Measured properties

Experiment gives MoO3 (rhombic) a melting point of 802 °C.

Experiments find that Sr8Ga16Ge30 (type I clathrate, congruent) has a melting point of 760 °C.

Experiment gives Sm2O3 a melting point of 2310 °C.

Experiment gives HfO2 (cubic) a melting point of 2758 °C.

Experiment gives MgO (Fm-3m, periclase) a melting point of 2831 °C.

Experiments find that S (α (orthorhombic)) has a melting point of 112.8 °C.

Experiment gives SrHfO3 a melting point of 2830 °C.

Experiment gives Si(NCO)4 (isocyanate isomer) a melting point of 26 °C.

Experiments find that PoBr4 has a melting point of 330 °C.

Experiment gives ZrO2 (in H2) a melting point of 2663 °C.

Experiments find that RbSrCl3 has a melting point of 705 °C.

Experiments find that Ca(NO3)2(H2O)3 (congruent, solution composition equals hydrate) has a melting point of 51.1 °C.